Values from experiment

## Pd (293 K)
Measured results
heat capacity: 25.81 J/(mol K)

## Te (hexagonal)
Measured results
heat capacity: 26 J/(mol K)

## As4Se4 (298.15 K)
Measured results
heat capacity: 196.6 J/(mol K)

## Sn (Regnault 1840s value)
Measured results
heat capacity: 27.93 J/(mol K)

## AuSn (298 K)
Measured results
heat capacity: 49.41 J/(mol K)

## Sn (β, 298 K)
Measured results
heat capacity: 26.99 J/(mol K)

## S (273 to 373 K)
Measured results
heat capacity: 23.1 J/(mol K)

## Lu (P63/mmc, hcp, 298 K)
Measured results
heat capacity: 26.3 J/(mol K)

## Bi (293 K)
Measured results
heat capacity: 27.1 J/(mol K)

## TiC (298.15 K)
Measured results
heat capacity: 33.58 J/(mol K)

## Sn (white, mean over 0-100 C, 273 to 373 K)
Measured results
heat capacity: 27.3 J/(mol K)

## BaWO4 (tetragonal)
Measured results
heat capacity: 119 J/(mol K)

## GaAs (300 K)
Measured results
heat capacity: 50.8 J/(mol K)

## Np2O5 (298.15 K)
Measured results
heat capacity: 128.6 J/(mol K)

## LiH (298 K)
Measured results
heat capacity: 29 J/(mol K)

## U (298 K)
Measured results
heat capacity: 27.45 J/(mol K)